In the laboratory, BaHf0.5Ti0.5O3 (amorphous, film, 2p3/2, for Ti) shows a core-level binding energy of 458.7 eV.